Laboratory data

Q: What optical gap has been measured for WO3 (film, monoclinic, indirect, spray pyrolysis at 425 C, Tauc plot)?
A: 2.7 eV.